Measured properties

UO3 (α, 298 K) | measured | standard entropy 23.76 cal/(mol K)
K (298 K) | measured | standard entropy 15.48 cal/(mol K)